Reported measurements

Measurements on RbI (fcc, 300 K) yield a unit cell of a = 7.35 Å.
Measurements on GeFeSeTe (cubic) yield a unit cell of a = 10.73 Å.